Laboratory data

When Nd2(SO4)3 (fit with temperature-independent term) is measured, the Curie-Weiss temperature is -26 K.

Researchers measured Dy3Al2 (along c) and found that its Curie-Weiss temperature is 95 K.

Researchers measured GdB6 (Pm-3m, CaB6 type) and found that its Curie-Weiss temperature is -55 K.

When MnTe (P63/mmc) is measured, the Curie-Weiss temperature is -692 K.

When VBr2 (CdI2 type) is measured, the Curie-Weiss temperature is -335 K.

Researchers measured CdCr2Se4 (Fd-3m, spinel) and found that its Curie-Weiss temperature is 210 K.

When U3Si5 (P6/mmm, AlB2 type) is measured, the Curie-Weiss temperature is -320 K.

When ZrZn2 (sample B) is measured, the Curie-Weiss temperature is 22 K.